Measured properties

Measurements on AgI (β, cation vacancy, for Ag) yield a vacancy migration energy of 11 kcal/mol.